Values from experiment

formula & method & Curie temperature [K] \\
\hline
Ni2MnGa (stoichiometric, approximate) & experiment & 376 \\
NdNi1.6Al0.4 & experiment & 16 \\
FePt (tetragonal, ordered state) & experiment & 750 \\
CrTiF5 & experiment & 26 \\
La0.7Sr0.3MnO3 (approximate value) & experiment & 380 \\
Gd(Co0.88Fe0.12)2 (Laves phase) & experiment & 535 \\
U0.45Sb0.55 (amorphous, film) & experiment & 135 \\
La0.60Ba0.40Fe0.10Mn0.90O3 (perovskite, at 0.05 T) & experiment & 181 \\
Fe0.8Co0.2Ti & experiment & 10 \\
Cd0.9Fe0.1Cr2S4 & experiment & 108 \\
FeSi0.47Ge0.53 & experiment & 200 \\
Mn2.8Ga (tetragonal, high-temperature magnetic transition) & experiment & 779 \\